{"formula": "CdS (wurtzite, zincblende, direct, 300 K)", "source": "lab-measured", "band gap [eV]": 2.4}
{"formula": "AlSb (0 K)", "source": "lab-measured", "band gap [eV]": 1.8}
{"formula": "ZnS", "source": "lab-measured", "band gap [eV]": 3.9}
{"formula": "Mn4Si7 (from intrinsic conduction above 500 C, compositions MnSi1.73 to MnSi1.75)", "source": "lab-measured", "band gap [eV]": 0.6}
{"formula": "Cu1.8Se", "source": "lab-measured", "band gap [eV]": 1.2}
{"formula": "SnO2 (P42/mnm, cassiterite, natural crystal, impure, high dislocation density)", "source": "lab-measured", "band gap [eV]": 3.5}
{"formula": "BiOCl", "source": "lab-measured", "band gap [eV]": 3.4}
{"formula": "Pb3Se2Br2 (cubic)", "source": "lab-measured", "band gap [eV]": 1.5}
{"formula": "TiOBr (Pmmn)", "source": "lab-measured", "band gap [eV]": 1.6}
{"formula": "CoGeTe (orthorhombic, approximate)", "source": "lab-measured", "band gap [eV]": 0.6}
{"formula": "TiO2 (film, anodic passive film)", "source": "lab-measured", "band gap [eV]": 3.4}
{"formula": "InAs (direct, unstrained)", "source": "lab-measured", "band gap [eV]": 0.4}